Experimental results

CdHo6Si2S14 (hexagonal) | lab-measured | unit cell a = 9.798 Å, c = 5.608 Å
MnSe0.6Te0.4 (Fm-3m, powder, NaCl type, 300 K) | lab-measured | unit cell a = 5.62 Å
Mn (P4132, β, A13, 298 K) | lab-measured | unit cell a = 6.313 Å
TiO2 (brookite) | lab-measured | unit cell a = 9.14 Å, b = 5.44 Å, c = 5.15 Å
Na0.1K8.57Ba0.04(H2O)19.56Si26.83Al9.31O72 (heulandite (HEU)) | lab-measured | unit cell a = 17.767 Å, b = 17.958 Å, c = 7.431 Å
NH4I (Pm-3m, CsCl type, low-temperature form, below -17.6 C) | lab-measured | unit cell a = 4.37 Å
V2GaC (P63/mmc) | lab-measured | unit cell a = 2.93 Å, c = 12.84 Å
CoO (Fm-3m, NaCl structure) | lab-measured | unit cell a = 4.26 Å
Ni50Mn40Sn10 (monoclinic martensite) | lab-measured | unit cell a = 4.333 Å, b = 5.57 Å, c = 29.971 Å
Re0.5W0.5 (P42/mnm, D8b) | lab-measured | unit cell a = 9.63 Å, c = 5.01 Å
CeRh2Ge2 (I4/mmm, ThCr2Si2 type) | lab-measured | unit cell a = 4.15 Å, c = 10.468 Å
SmS (Fm-3m, metallic, NaCl structure, collapsed surface layer about 2000 A thick, made by mechanical polishing) | lab-measured | unit cell a = 5.68 Å